Values from experiment

As measured, Cr (cubic, 0 K) is found to have a longitudinal speed of sound of 7.068 km/s.

GaSb was studied experimentally, and its longitudinal speed of sound equals 4.3 km/s.

As measured, MgO(Al2O3)3.5 (spinel, along [110], 293 K) is found to have a longitudinal speed of sound of 10.3 km/s.

As measured, Al2SiO4F2 (topaz) is found to have a longitudinal speed of sound of 9.55 km/s.

NaCl (halite, isotropic polycrystal average) was studied experimentally, and its longitudinal speed of sound equals 4.55 km/s.

As measured, BaSO4 (barite, isotropic polycrystal average) is found to have a longitudinal speed of sound of 4.29 km/s.

As measured, (Mn0.04Fe0.77Mg0.12Ca0.08)3Al2Si3O12 (Ia-3d, garnet, along [100]) is found to have a longitudinal speed of sound of 8.01 km/s.

As measured, RbMnF3 (Pm-3m, perovskite (cubic), Hill average from single-crystal constants, 295 K) is found to have a longitudinal speed of sound of 5.109 km/s.